- NaCl (Fm-3m, NaCl type): melting point (measured) 803 °C
- ZrI4 (above 1 atm sublimation point): melting point (measured) 499 °C